[measured] KCl (Bi3+ diffusant, possibly interstitial, for Bi, 548 to 673 K): diffusion prefactor D0 = 0.0017 cm²/s
[measured] AgBr (approximate, for Pb, 423 to 523 K): diffusion prefactor D0 = 0.04 cm²/s
[measured] Si (for As, 1173 to 1673 K): diffusion prefactor D0 = 0.38 cm²/s
[measured] Ag (for Cd): diffusion prefactor D0 = 0.44 cm²/s
[measured] KAlSi3O8 (K-feldspar, for Sr): diffusion prefactor D0 = 0.006 cm²/s
[measured] Ge (Fd-3m, diamond, lattice self-diffusion, for Ge): diffusion prefactor D0 = 32 cm²/s
[measured] In0.51Pd0.49 (polycrystal, for Pd, 1056 to 1270 K): diffusion prefactor D0 = 0.12 cm²/s
[measured] Si (for Bi): diffusion prefactor D0 = 1040 cm²/s
[measured] AgCl (for I): diffusion prefactor D0 = 167 cm²/s
[measured] Fe (Fm-3m, γ, for Fe): diffusion prefactor D0 = 0.19 cm²/s
[measured] Ti0.913Fe0.087 (for Nb, 1173 to 1773 K): diffusion prefactor D0 = 0.029 cm²/s
[measured] SiO2 (amorphous, vitreous silica, 22Na tracer, Infrasil fused quartz, for Na, 523 to 846 K): diffusion prefactor D0 = 0.4 cm²/s
[measured] GaSb (for Te): diffusion prefactor D0 = 0.0004 cm²/s
[measured] V (Im-3m, bcc, for V, 1633 to 2103 K): diffusion prefactor D0 = 214 cm²/s
[measured] Fe (Fm-3m, γ (austenite), carbon steel, 0.1-1.0 wt% C, for C, 1023 to 1523 K): diffusion prefactor D0 = 0.12 cm²/s
[measured] Au0.8Ni0.2 (63Ni tracer, for Ni, 1153 to 1213 K): diffusion prefactor D0 = 0.82 cm²/s
[measured] Mo0.916W0.084 (for W, 1773 to 2473 K): diffusion prefactor D0 = 1.4 cm²/s
[measured] Al (polycrystal, for Pr, 793 to 903 K): diffusion prefactor D0 = 3.38e-07 cm²/s
[measured] U (γ, for Mn, 1050 to 1350 K): diffusion prefactor D0 = 0.00018 cm²/s
[measured] PbSe (film, p-type epitaxial film, atomic hydrogen, for H): diffusion prefactor D0 = 1.1e-07 cm²/s
[measured] Sn (for Hg, along [001], 450 to 500 K): diffusion prefactor D0 = 7.5 cm²/s
[measured] Si (chemical diffusion, for He, 1443 to 1480 K): diffusion prefactor D0 = 0.11 cm²/s
[measured] Ni (for Ag, 1053 to 1326 K): diffusion prefactor D0 = 104 cm²/s